Laboratory data

Ir ((111) face, fcc, for O) by measurement -> heat of adsorption 93 kcal/mol
Ni (film, chemisorption, low coverage, for C2H4, 298 K) by measurement -> heat of adsorption 58 kcal/mol
C (powder, graphite, graphitized carbon black Sterling FTG, isosteric, zero coverage, for C4H10) by measurement -> heat of adsorption 7.45 kcal/mol
Cu ((111) face, for O) by measurement -> heat of adsorption 103 kcal/mol
C (powder, uncoated graphitized carbon, low coverage, for N,N-dimethylaniline, 373 to 423 K) by measurement -> heat of adsorption 14 kcal/mol
Cr2O3 (chemisorption, low coverage, surface pre-oxidized in oxygen, for O2, 298 K) by measurement -> heat of adsorption 37 kcal/mol
Pd ((311) face, initial, zero coverage, for CO) by measurement -> heat of adsorption 35.5 kcal/mol
Mo (first stage, rapid chemisorption, per mole O2, for O2) by measurement -> heat of adsorption 190 kcal/mol
Ni ((100) face, initial, low coverage, for H2) by measurement -> heat of adsorption 23 kcal/mol
ZnO (chemisorption, low coverage, surface pre-oxidized in oxygen, for CO2, 298 K) by measurement -> heat of adsorption 13 kcal/mol
Ni ((111) face, initial heat, for CO) by measurement -> heat of adsorption 26.5 kcal/mol
MnCl2 (zero surface coverage, for 1-hexene, 343 to 368 K) by measurement -> heat of adsorption 12.2 kcal/mol
Fe ((111) face, initial heat, low coverage, for N2) by measurement -> heat of adsorption 51 kcal/mol
Ni ((110) face, initial heat, for CO) by measurement -> heat of adsorption 30 kcal/mol
Cu ((311) face, initial heat, for CO) by measurement -> heat of adsorption 14.5 kcal/mol
Ir ((111) face, fcc, maximum, initial low coverage, for Xe) by measurement -> heat of adsorption 7.5 kcal/mol